{"formula": "ZnS (F-43m, sphalerite 3C, cubic cell)", "source": "experimental", "unit cell": "a = 5.4 Å"}
{"formula": "K2TcI6 (body-centred orthorhombic)", "source": "experimental", "unit cell": "a = 11.22 Å, b = 8 Å, c = 7.84 Å"}
{"formula": "LaBa2ZrO5.5 (Fm-3m)", "source": "experimental", "unit cell": "a = 8.39 Å"}
{"formula": "Cu4Fe5S8 (haycockite)", "source": "experimental", "unit cell": "a = 10.705 Å, b = 10.734 Å, c = 31.63 Å"}
{"formula": "Pb(Co0.33Ta0.67)O3 (perovskite)", "source": "experimental", "unit cell": "a = 4.01 Å"}
{"formula": "CeYb3S6 (monoclinic, unique axis c (gamma angle given))", "source": "experimental", "unit cell": "b = 11.2 Å"}
{"formula": "TbTe (Fm-3m, NaCl type)", "source": "experimental", "unit cell": "a = 6.101 Å"}
{"formula": "Se (R-3, rhombohedral)", "source": "experimental", "unit cell": "a = 11.36 Å, c = 4.43 Å"}
{"formula": "Yb3Fe5O12", "source": "experimental", "unit cell": "a = 12.301 Å"}
{"formula": "LaMnO3 (R-3c, polycrystal, trigonal R-3c)", "source": "experimental", "unit cell": "a = 5.536 Å, c = 13.367 Å"}
{"formula": "TiO2 (TiO2-II, 298 K)", "source": "experimental", "unit cell": "c = 4.905 Å"}
{"formula": "TiSe2 (P-3m1)", "source": "experimental", "unit cell": "c = 5.995 Å"}
{"formula": "KAlSi2O6 (leucite, tetragonal, form stable below 625 C)", "source": "experimental", "unit cell": "a = 13 Å, c = 13.8 Å"}
{"formula": "Na5Zr2F13 (monoclinic)", "source": "experimental", "unit cell": "a = 11.62 Å, b = 5.49 Å, c = 8.44 Å"}
{"formula": "UGaIr (P-62m, Fe2P type)", "source": "experimental", "unit cell": "a = 7.033 Å"}
{"formula": "K2Pt(OH)6 (R-3, Na2Sn(OH)6 type)", "source": "experimental", "unit cell": "c = 12.84 Å"}